Laboratory data

- NaCu4S4 (P-3m1): unit cell (lab-measured) a = 3.83 Å, c = 12.07 Å